[experimental] CaF2 (microwave, hundreds of MHz to tens of GHz): static permittivity = 6.5
[experimental] Pb0.94Sr0.05La0.01(Zr0.50Ti0.50)O3 (ceramic, perovskite, poled, free (constant stress), along poling axis, at 1 kHz, 97-98% dense): static permittivity = 972
[experimental] CaCO3 (aragonite, at 75 cm wavelength, along c): static permittivity = 6.55
[experimental] CuFe2O4 (at 6.6 cm wavelength, quenched from 1000 °C, 298 K): static permittivity = 9.29
[experimental] CuCl (cubic -43m): static permittivity = 7.5
[experimental] Al2O3 (low audio frequency, 298 K): static permittivity = 8.8
[experimental] BaTiO3 (at 1 MHz): static permittivity = 2000
[experimental] Sr8Ce2PbTi12O36 (ceramic, at 2 GHz): static permittivity = 229
[experimental] CeO2 (Fm-3m, film, fluorite, 20 nm insulator film): static permittivity = 20.05
[experimental] Ba3Zn0.6Co0.4Nb2O9 (ceramic, microwave frequency): static permittivity = 38
[experimental] Al2O3 (at 3.6-3.8 GHz, 773 K): static permittivity = 9.69
[experimental] PbS: static permittivity = 205
[experimental] InP (cubic -43m, unclamped (constant stress)): static permittivity = 12.35
[experimental] CuCl (F-43m, sphalerite): static permittivity = 9.5
[experimental] KCl (298 K): static permittivity = 4.75
[experimental] SiC (P63mc, α): static permittivity = 9.8
[experimental] Ge (low audio frequency, representative value, 298 K): static permittivity = 16
[experimental] Li2Ti0.76Mg0.08Nb0.16O3 (ceramic, rock salt structure, microwave frequency, approximate): static permittivity = 21
[experimental] PbIn0.12Mg0.14Nb0.4Ti0.34O3 (ceramic, doped with 2 mol% Mn): static permittivity = 1214
[experimental] Y2O3 (film, sputtered or electron-beam evaporated): static permittivity = 12
[experimental] RbI: static permittivity = 4.94
[experimental] BeO (ceramic, at 1 MHz): static permittivity = 6.5
[experimental] Ba2NdTaO6 (ceramic, microwave frequency): static permittivity = 38.7
[experimental] ZnS (F-43m, zincblende): static permittivity = 8.3